composition, source, activation energy of ionic conduction [eV]
"Pb0.97Y0.03SnF4.03 (polycrystal, above the inflection at 435-475 K, from σT Arrhenius plot, for F)", experimental, 0.25
"KNO3 (above 130 C transition, along c, 403 to 438 K)", experimental, 0.8
"KCl (intrinsic, 873 to 998 K)", experimental, 1.96
"AgBr (from fit of sigma, 618 to 683 K)", experimental, 1.13
"Gd0.2Ce0.8O1.9 (ceramic, total conductivity in air, sintered at 1450 C, for O)", experimental, 0.77
"Li5.5La3Nb1.75In0.25O12 (garnet, for Li)", experimental, 0.51
"CsF (polycrystal, 603 to 823 K)", experimental, 0.85
"SiO2 (amorphous, film, from Na+ drift mobility, low ion concentration, for Na)", experimental, 0.44
"Ca0.5Li0.5Ti0.5Ta0.5O3 (perovskite, nominal composition, for Li)", experimental, 0.78
"LiNbO3 (hydroxyl ions on oxygen sites, 2.865 um absorption band, Li/Nb < 1, for OH)", experimental, 1.12
"Pb(Zn0.3333Nb0.6667)0.2Zr0.4Ti0.4O3 (ceramic, from relaxation time, attributed to doubly ionised oxygen vacancies, for O)", experimental, 1.53
"Bi2Al4O9 (mullite type, approximate, from modulus peak, mobile ion not identified, 473 to 1073 K)", experimental, 1.3
LiN2H5SO4 (for H), experimental, 0.75
"(CeO2)0.89(La2O3)0.11 (Fm-3m, fluorite, for O)", experimental, 0.91
"RbAl11O17 (P63/mmc, beta alumina, ion-exchanged beta alumina, for Rb)", experimental, 0.39
"NH4ClO4 (powder, solid, pressed powder, 323 to 383 K)", experimental, 1.15
NaCl (high-temperature term of two-term fit), experimental, 2.07
"LaAlO3 (Ca-doped, 0.27-0.8% of La sites, oxide ion migration, for O)", experimental, 0.74
"ThO2 (Fm-3m, fluorite, nominally undoped, oxygen fugacity 1e-11 atm, for O, 1273 K)", experimental, 1.45
"KCl (intrinsic, below the high-temperature slope change, for K)", experimental, 1.77
"BaZr0.90Ga0.10O2.95 (ceramic, perovskite, bulk, pre-protonated, heating cycle, near 400 C, for H, 673 K)", experimental, 0.72
"PbSnF4 (β, fluorite, for F)", experimental, 0.14
"B2O3 (amorphous, intrinsic, low-field)", experimental, 2.16
"Li1.5Al0.5Ge1.5(PO4)3 (ceramic, NASICON-type, solid-state reaction, for Li)", experimental, 0.33